Mg2CdCl6(H2O)12 (P31c) | experimental | unit cell a = 9.981 Å, c = 11.556 Å
ZnTe (300 K) | experimental | unit cell a = 6.104 Å
SiO2 (β-quartz, 873 K) | experimental | unit cell a = 5.038 Å, c = 5.46 Å
Ge0.3Na0.7Sb0.7Te1.7 (cubic, quenched, metastable) | experimental | unit cell a = 6.257 Å
ZnSiAs2 | experimental | unit cell a = 5.59 Å
Zn1.5PMo12O40(H2O)29 (Fd-3m, cubic, structure type B) | experimental | unit cell a = 23.1 Å
SrGeOS2 (orthorhombic) | experimental | unit cell c = 12.022 Å
Cu4PbBiFeS6 (miharaite) | experimental | unit cell b = 11.967 Å